Experimental results

Experiments find that Tl2Ba2CaCu2O8 (film, approximate, defective film with lowered Tc) has a superconducting temperature of 98 K.